Laboratory data

According to lab measurements, Re (hcp, 298 K) has a unit cell of a = 2.76 Å, c = 4.45 Å.
According to lab measurements, SrFe12O19 (P63/mmc, magnetoplumbite) has a unit cell of a = 5.86 Å, c = 23 Å.
In the laboratory, YCo2Fe2B (P6/mmm, CeCo4B type, 298 K) shows a unit cell of a = 5.07 Å, c = 6.91 Å.
According to lab measurements, PbS has a unit cell of a = 5.91 Å.
In the laboratory, Mn3Si (Im-3m, cubic, statistical distribution of atoms, bcc subcell) shows a unit cell of a = 2.85 Å.
According to lab measurements, LiMn0.5Ti1.5O4 (spinel, superstructure) has a unit cell of a = 8.44 Å.
According to lab measurements, ZrS2 (P-3m1) has a unit cell of a = 3.67 Å.
In the laboratory, Li2TiO3 (Fm-3m, disordered NaCl type) shows a unit cell of a = 4.14 Å.
In the laboratory, Dy4Si2O7N2 shows a unit cell of a = 7.6 Å, b = 10.49 Å, c = 10.81 Å.
In the laboratory, Tl2NaBi(NO2)6 (J2_1 or related cubic structure) shows a unit cell of a = 11.03 Å.
According to lab measurements, Ce (Fm-3m, fcc, less dense phase stable near room temperature) has a unit cell of a = 5.16 Å.
In the laboratory, SnIn4S8 (cubic) shows a unit cell of a = 10.75 Å.
According to lab measurements, CeAg1.12Si0.88 (I41md, LaPtSi type) has a unit cell of a = 4.23 Å, c = 14.71 Å.
According to lab measurements, Al0.64In0.36N (P63mc, film, wurtzite) has a unit cell of a = 3.24 Å, c = 5.25 Å.
According to lab measurements, Tl2Mo6Se6 (P63/m, Tl2Mo6Se6 type) has a unit cell of c = 4.48 Å.
In the laboratory, Cs2RhF6 (hexagonal, high-temperature form) shows a unit cell of a = 6.29 Å, c = 10.13 Å.